## TiAl3 (tetragonal)
Experimental results
unit cell: c = 8.58 Å

## Ni3Sn4
Experimental results
unit cell: c = 5.22 Å

## MnO (NaCl type, rhombohedrally distorted)
Experimental results
unit cell: a = 4.45 Å

## Ga3Hf (I4/mmm, D022)
Experimental results
unit cell: a = 3.881 Å, c = 9.032 Å

## Cr2GeC (MAX phase)
Experimental results
unit cell: a = 2.95 Å, c = 12.08 Å

## Pb5(PO4)3Cl (pyromorphite, synthetic)
Experimental results
unit cell: c = 7.351 Å

## KNH2 (monoclinic)
Experimental results
unit cell: a = 4.586 Å, b = 3.904 Å, c = 6.223 Å

## Nd0.1Gd0.26Ca0.528Sr0.112MnO3 (polycrystal, orthorhombic)
Experimental results
unit cell: a = 5.355 Å, b = 5.364 Å, c = 7.58 Å

## SnNb3S6 (hexagonal, Sn-intercalated NbS2)
Experimental results
unit cell: a = 5.778 Å

## Au0.47Mn0.53 (cubic, 47 at.% Au, 450 K)
Experimental results
unit cell: a = 3.208 Å

## Mn23C4B2 (Fm-3m, Cr23C6 type, approximate C:B ratio)
Experimental results
unit cell: a = 10.65 Å

## Na2Zn3(SeO3)4(H2O)2
Experimental results
unit cell: a = 15.794 Å, b = 6.574 Å, c = 14.679 Å

## Sr2N (R-3m, powder, anti-CdCl2 type)
Experimental results
unit cell: a = 3.857 Å, c = 20.696 Å

## PuO2 (Fm-3m, fluorite, 298 K)
Experimental results
unit cell: a = 5.4 Å

## CuInSSe (film, chalcopyrite, sphalerite subcell, spray-pyrolysed)
Experimental results
unit cell: a = 5.66 Å

## Cs2Mo6S6 (P63/m)
Experimental results
unit cell: c = 4.42 Å

## La2HfSe5 (orthorhombic)
Experimental results
unit cell: a = 11.919 Å, b = 7.68 Å, c = 8.524 Å

## SnMg2
Experimental results
unit cell: a = 6.779 Å

## GdZn (Pm-3m, powder, CsCl type, 302 K)
Experimental results
unit cell: a = 3.6 Å

## ThMn2Si2 (I4/mmm, ThCr2Si2 type)
Experimental results
unit cell: a = 4.021 Å, c = 10.493 Å

## Cu22Fe8Ge4S32 (cubic)
Experimental results
unit cell: a = 10.595 Å

## Pb0.99Ca0.006Nb1.98Ti0.01O5.986 (ceramic, orthorhombic tungsten bronze, doped with 0.2 wt% CeO2)
Experimental results
unit cell: a = 17.709 Å, b = 17.888 Å, c = 3.867 Å

## PBr5 (orthorhombic)
Experimental results
unit cell: a = 5.62 Å, b = 16.91 Å, c = 8.29 Å

## OsAsSe (arsenopyrite type, 298 K)
Experimental results
unit cell: b = 6.09 Å